Reported measurements

[measured] LaAg0.54Au0.46Sb2 (powder): unit cell = a = 4.407 Å, c = 10.678 Å
[measured] HfO2 (powder, cotunnite-type (ortho II), metastable, quenched from 38.5 GPa to 0.1 MPa, 298 K): unit cell = a = 3.302 Å, b = 5.569 Å, c = 6.453 Å
[measured] LuCl3 (monoclinic): unit cell = a = 6.713 Å, b = 11.596 Å, c = 6.373 Å
[measured] La5Ti5O17: unit cell = a = 7.858 Å, b = 5.528 Å, c = 31.449 Å
[measured] LiMnO2 (monoclinic): unit cell = a = 5.44 Å, b = 2.81 Å, c = 5.39 Å
[measured] Li0.5Fe0.75Ga1.75O4 (spinel): unit cell = a = 8.262 Å
[measured] Ca9SrCO3(PO4)6 (H5_7 type): unit cell = a = 9.45 Å, c = 6.9 Å
[measured] Lu2Ti2O7 (Fd-3m, cubic pyrochlore): unit cell = a = 10.019 Å